Laboratory data

| composition | shear modulus [GPa], measured |
|---|---|
| Ag (293 K) | 26 |
| MgAl2O4 (spinel) | 108 |
| Au (wire, 273 K) | 26 |
| GeO2 (P42/mnm, tetragonal, isotropic average) | 150 |
| Mo (297 K) | 117 |
| Fe0.978V0.022 (minor C, Si, Mn, 0.27% Ni impurities, 298 K) | 80 |
| Fe (bcc, maximum over crystal directions) | 116 |
| SrMoO4 (Hill average from single-crystal elastic constants, 298 K) | 36 |
| Nb4AlC3 (ceramic, highly textured sample, in the basal plane) | 149 |
| BaF2 (Hill average of single-crystal elastic constants, 298 K) | 26 |
| SiO2 (P42/mnm, stishovite, Voigt-Reuss-Hill average, 298 K) | 232 |
| Zn4Si2O7(OH)2(H2O) (hemimorphite, Hill average from measured single-crystal moduli, 298 K) | 27 |
| MnO (500 K) | 64 |
| Mg0.75Fe0.36Al1.90O4 (pleonaste, spinel, 298 K) | 97 |
| Mg2SiO4 (polycrystal, forsterite) | 81 |
| Ca (Fm-3m, fcc, annealed, 298 K) | 7.4 |
| Cu (polycrystal, wire softened by heating and water quenching, 298 K) | 46 |
| Cs (Im-3m, bcc, annealed, 298 K) | 0.67 |
| Mg1.8Fe0.2SiO4 (Imma, wadsleyite, anhydrous) | 106 |
| SiC (ceramic) | 167 |
| (SnS)1.2(TiS2)2 (polycrystal, textured, interlayer shear, from slower transverse mode, in the basal plane) | 9.6 |
| SiO2 (quartz, AT-cut plate, thickness-shear modulus, approximate) | 29 |
| Th (298 K) | 27 |
| Bi (291 K) | 12 |
| Ni (fully dense, 298 K) | 77 |
| Ti | 46 |
| Au (polycrystal) | 28 |
| LiBaF3 (cubic, Hill average of single-crystal elastic constants, 293 K) | 46 |
| Pt | 65 |
| Au (fcc, commercial purity) | 28 |
| SiO2 (amorphous, fibre, 288 K) | 30 |
| BeB2 (ceramic, contains a small amount of Be2B, sample density 2.25 g/cm3) | 154 |